Experimental results

## Al2SiO5 (at 589 nm, sillimanite, single value listed)
Experimental results
refractive index: 1.66

## B2O3 (amorphous, at 589 nm, densified glass)
Experimental results
refractive index: 1.468

## Ag2CO3(NH3)4(H2O) (at 589 nm, least principal value)
Experimental results
refractive index: 1.66

## (NH4)2HPO4 (P21/c, at 589 nm, monoclinic)
Experimental results
refractive index: 1.52

## Pb0.390Si0.610O1.610 (amorphous, at 632.8 nm, quenched PbO-SiO2 glass)
Experimental results
refractive index: 1.797

## CaAl2O4(H2O)10 (at 589 nm, hexagonal, mean refractive index)
Experimental results
refractive index: 1.48

## Mn4Mg(AsO4)2(OH)4(H2O)4 (at 589 nm, akrochordite, middle principal value)
Experimental results
refractive index: 1.676

## KSr2Nb5O15 (tungsten bronze, along c)
Experimental results
refractive index: 2.25

## Cu2Mg2(CO3)(OH)6(H2O)2 (at 589 nm, callaghanite, biaxial crystal)
Experimental results
refractive index: 1.653

## SiO2 (amorphous, film, deposited film, N2O flow 120 sccm)
Experimental results
refractive index: 1.43

## GaP (at 193 nm, 298 K)
Experimental results
refractive index: 1.2

## S (at 589 nm, α, rhombic, middle principal value, 298 K)
Experimental results
refractive index: 2.0377

## Pb3Mn(AsO3)2(AsO2(OH)) (Pc, at 589 nm, trigonite, greatest principal value)
Experimental results
refractive index: 2.12

## LuF3 (at 589 nm)
Experimental results
refractive index: 1.525

## KH2PO4 (at 1357.07 nm, relative to air, in the basal plane, 298 K)
Experimental results
refractive index: 1.4846

## AlO(OH) (at 589 nm, boehmite, middle principal value)
Experimental results
refractive index: 1.65